Si (density-of-states, including six valleys) | measured | electron mass 1.1 m_e
Si (diamond, density-of-states, 4 K) | measured | electron mass 1 m_e
Hg0.851Cd0.149Te (1e+16 carriers per cm³, at Fermi level, degenerate n-type, 100 K) | measured | electron mass 0.007 m_e
Ge (average weighted mass) | measured | electron mass 0.55 m_e